Laboratory data

Task: give the experimental result for Zn (hexagonal).
Answer: unit cell a = 2.66 Å, c = 4.95 Å

Task: give the experimental result for La2(SO4)3(H2O)9 (P63/m).
Answer: unit cell a = 11.017 Å, c = 8.096 Å